Laboratory data

composition, source, refractive index
"CdS (at 515 nm, hexagonal, 6mm, in the basal plane)", measured, 2.743
"BaFeSi4O10 (at 589 nm, gillespite, along c)", measured, 1.619
"PbSO4 (anglesite, red light, middle principal value)", measured, 1.88
"NaH2AsO4(H2O)1 (at 589 nm, greatest principal value, 298 K)", measured, 1.5607
"KAl2(AlSi3O10)(OH)2 (at 548.7 nm, muscovite, slow ray, 48.68 um thick sheet)", measured, 1.601
"Mg5Ca(CO3)(PO4)3(OH) (P-1, at 589 nm, heneuite, greatest principal value)", measured, 1.63
"CsClO4 (orthorhombic, greatest principal value)", measured, 1.4804
"NiF2 (at 589 nm, in the basal plane)", measured, 1.526
"Li2BeF4 (R-3, willemite type, in the basal plane)", measured, 1.3
"LiIO3 (at 1064 nm, in the basal plane, 293 K)", measured, 1.86
"YbF3 (at 589 nm, middle principal value)", measured, 1.58
"LiNb0.08Ta0.92O3 (at 900 nm, along c, 293 K)", measured, 2.1519
"Al2SiO5 (P-1, at 589 nm, kyanite, mean over directions)", measured, 1.72
"CaMoO4 (I41/a, at 589 nm, powellite, pink synthetic, presumably rare-earth doped, along c)", measured, 1.984
"Cu(UO2)2(SO4)2(OH)2(H2O)6 (at 589 nm, johannite, single value)", measured, 1.595
"NaCa2Al5Si5O20(H2O)6 (at 589 nm, thomsonite, least principal value)", measured, 1.53
"Zn2AsO4OH (at 589 nm, greatest principal value)", measured, 1.761
"LiInSe2 (at 2000 nm, as-grown crystal, n_Z, greatest principal value)", measured, 2.2988
AlAs (at the band-gap energy), measured, 3.18
"Be3Al2Si6O18 (at 589 nm, beryl, flux-grown synthetic emerald, Cr-doped, greatest principal value)", measured, 1.564
"Zn2SiO4 (at 589 nm, willemite, single value for birefringent crystal)", measured, 1.7
"BaZnF4 (at 589 nm, middle principal value)", measured, 1.5144
"NaCl (at 2000 nm, rock salt)", measured, 1.52
"Si (at 10000 nm, approximate value, near 1000 cm-1, 298 K)", measured, 3.42